Experimental results

- AlSb: exciton binding energy (measured) 19 meV
- ZnS (F-43m, zincblende): exciton binding energy (measured) 38 meV
- CdTe (F-43m, zincblende, approximate): exciton binding energy (measured) 10.1 meV
- CdS (B exciton, 1.8 K): exciton binding energy (measured) 27 meV